- Hg2NH2(OH)3 (291 K): density (measured) 4.083 g/cm³
- SiO2 (high quartz, theoretical density, high-temperature phase): density (measured) 2.52 g/cm³
- Zn4Be3(SiO4)3S (genthelvite, calculated from X-ray cell): density (measured) 3.72 g/cm³
- FeSO3(H2O)3 (P21/c): density (measured) 2.55 g/cm³
- FeAl2(SO4)4(H2O)22 (halotrichite): density (measured) 1.89 g/cm³
- NpCl3 (hexagonal): density (measured) 5.56 g/cm³
- YN (cubic, theoretical (fully dense) density): density (measured) 5.9 g/cm³
- Ta2Be17: density (measured) 5.05 g/cm³
- CaSO4(H2O)2 (gypsum, specific gravity of natural mineral): density (measured) 2.32 g/cm³
- C (graphite, typical specific gravity): density (measured) 2.25 g/cm³
- Co3S4 (Fd-3m, linnaeite): density (measured) 4.8 g/cm³
- FeSb (hexagonal): density (measured) 8.05 g/cm³